KCl was studied experimentally, and its bulk modulus equals 19 GPa. Fe (Im-3m, bcc) was studied experimentally, and its bulk modulus equals 163.9 GPa. Si3N4 (Fd-3m, γ, spinel) was studied experimentally, and its bulk modulus equals 290 GPa. As measured, MgSiO3 (orthorhombic perovskite, isothermal, K' = 4 assumed, 298 K) is found to have a bulk modulus of 258 GPa. TiO2 (P42/mnm, rutile, isothermal, average of several measurements) was studied experimentally, and its bulk modulus equals 212.5 GPa. As measured, Mg2SiO4 (β-spinel, adiabatic) is found to have a bulk modulus of 174 GPa. V (cubic, from single-crystal elastic constants, 300 K) was studied experimentally, and its bulk modulus equals 155.6 GPa. As measured, CaMgSi2O6 (diopside, adiabatic, 298 K) is found to have a bulk modulus of 113 GPa.